{"formula": "Dy0.2Ho0.8Al2 (in 19 kOe field)", "source": "experimental", "Curie temperature [K]": 47}
{"formula": "Sr2FeMoO6 (approximate; ferromagnetic or possibly ferrimagnetic)", "source": "experimental", "Curie temperature [K]": 415}
{"formula": "Fe3BO6", "source": "experimental", "Curie temperature [K]": 508}
{"formula": "AuMnSb (F-43m, C1_b half-Heusler)", "source": "experimental", "Curie temperature [K]": 72}
{"formula": "Yb2Co17 (P63/mmc, Th2Ni17 type)", "source": "experimental", "Curie temperature [K]": 1180}
{"formula": "(Cr0.95Mn0.05)2GeC", "source": "experimental", "Curie temperature [K]": 75}
{"formula": "La0.85Sr0.15MnO3 (16O sample, oxygen-excess O3+y (cation vacancies))", "source": "experimental", "Curie temperature [K]": 315}
{"formula": "Co2ZrAl (Fm-3m, L21 Heusler)", "source": "experimental", "Curie temperature [K]": 185}
{"formula": "Ho (P63/mmc, hcp, conical ferromagnetic to helimagnetic transition)", "source": "experimental", "Curie temperature [K]": 20}
{"formula": "Na5Fe3F14 (chiolite type)", "source": "experimental", "Curie temperature [K]": 90}
{"formula": "Eu0.85Gd0.15Se (polycrystal)", "source": "experimental", "Curie temperature [K]": 27}
{"formula": "La(Fe0.9Si0.1)13B0.5 (Fm-3c, NaZn13 type)", "source": "experimental", "Curie temperature [K]": 207}
{"formula": "La0.7Ca0.3MnO3 (perovskite, approximate)", "source": "experimental", "Curie temperature [K]": 220}
{"formula": "FeRh (Pm-3m, B2, ferromagnetic phase above the first-order transition to antiferromagnet at 350 K)", "source": "experimental", "Curie temperature [K]": 670}
{"formula": "Fe2.9Sn0.1O4 (powder, inverse spinel)", "source": "experimental", "Curie temperature [K]": 770}
{"formula": "Cr2Te3 (film, 7.1 nm thick, raised above bulk value)", "source": "experimental", "Curie temperature [K]": 280}
{"formula": "Ho3Ni7B2 (P63/mmc)", "source": "experimental", "Curie temperature [K]": 15}
{"formula": "FeOOH (δ (feroxyhyte))", "source": "experimental", "Curie temperature [K]": 455}
{"formula": "LaFe11.6Si1.4C0.6", "source": "experimental", "Curie temperature [K]": 250}
{"formula": "Mg1.2Fe1.7Sb0.1O4 (Fd-3m, polycrystal, spinel)", "source": "experimental", "Curie temperature [K]": 620}
{"formula": "ErRh4B4", "source": "experimental", "Curie temperature [K]": 0.9}
{"formula": "Fe0.9Mn0.9Ge", "source": "experimental", "Curie temperature [K]": 241}
{"formula": "Er0.8Pr0.2 (polycrystal)", "source": "experimental", "Curie temperature [K]": 33}
{"formula": "Dy(BrO3)3(H2O)9 (P63/mmc)", "source": "experimental", "Curie temperature [K]": 0.17}
{"formula": "Mn5Sn3 (hexagonal NiIn type)", "source": "experimental", "Curie temperature [K]": 263}
{"formula": "La0.65Pb0.35MnO3 (film, annealed at 850 C)", "source": "experimental", "Curie temperature [K]": 354}
{"formula": "Co1.2Fe0.8P (approximate)", "source": "experimental", "Curie temperature [K]": 407}
{"formula": "Ni36Co14Mn40Sn10 (no martensitic transformation)", "source": "experimental", "Curie temperature [K]": 460}
{"formula": "Ni50Mn20Co5Ga25 (austenite)", "source": "experimental", "Curie temperature [K]": 395}
{"formula": "Er (P63/mmc, hcp, transition to helical ferromagnetic structure with net c-axis moment)", "source": "experimental", "Curie temperature [K]": 19}
{"formula": "Cu0.55Mn0.25Zn0.2Fe2O4 (oxygen-treated)", "source": "experimental", "Curie temperature [K]": 583}
{"formula": "EuS", "source": "experimental", "Curie temperature [K]": 17}